Measured properties

Researchers measured MnCO3 (R-3c, at 589 nm, rhodochrosite, typical natural crystal, varies with composition, in the basal plane) and found that its refractive index is 1.816. Researchers measured MgAl2O4 (spinel, average index) and found that its refractive index is 1.72. Researchers measured Al(OH)2Cl(H2O)4 (at 589 nm, cadwaladerite, optically isotropic) and found that its refractive index is 1.513. When CaF2 (Eu-doped) is measured, the refractive index is 1.43. When C (Fd-3m, diamond, infrared) is measured, the refractive index is 2.4. When Na4BeAlSi4O12Cl (I-4, at 589 nm, tugtupite, in the basal plane) is measured, the refractive index is 1.496. Researchers measured Y2(SO4)3(H2O)8 (at 589 nm) and found that its refractive index is 1.543. When Rb2Mg(SO4)2(H2O)6 (at 431 nm, middle principal value) is measured, the refractive index is 1.4777. When MgBa(Si2O5)2 (at 589 nm, least principal value) is measured, the refractive index is 1.573. When Zn3(PO4)2(H2O)4 (at 589 nm, hopeite, greatest principal value) is measured, the refractive index is 1.599. When Pb(UO2)2(PO4)2(H2O)4 (at 589 nm, middle principal value) is measured, the refractive index is 1.749. Researchers measured Fe2(SO4)3(H2O)7 (P21/c, at 589 nm, kornelite, least principal value) and found that its refractive index is 1.572. Researchers measured GaN (at 4000 nm, hexagonal, in the basal plane, 298 K) and found that its refractive index is 2.27. Researchers measured LiNbO3 (at 325 nm, lithium-rich, in the basal plane, 293 K) and found that its refractive index is 2.636. When BaTiO3 (at 550 nm, tetragonal 4mm, in the basal plane) is measured, the refractive index is 2.46. When ZnSO4 (at 589 nm, zincosite) is measured, the refractive index is 1.669. Researchers measured ZnSe (polycrystal, at 10000 nm, hot-pressed) and found that its refractive index is 2.407. Researchers measured Au (film, at 2000 nm) and found that its refractive index is 0.54. Researchers measured CuFe2(PO4)2(OH)2 (at 589 nm, middle principal value) and found that its refractive index is 1.848. Researchers measured CaSiO3 (at 589 nm, parawollastonite (wollastonite-2M, monoclinic), middle principal value) and found that its refractive index is 1.63. When LiB3O5 (at 1064 nm, greatest principal value) is measured, the refractive index is 1.61. When Al6Si2O13 (at 589 nm, mullite, synthetic, greatest principal value) is measured, the refractive index is 1.654. Researchers measured CsBr (film, at 3300 nm) and found that its refractive index is 1.67. When Al2O3 (α, Ti3+-doped laser crystal) is measured, the refractive index is 1.76.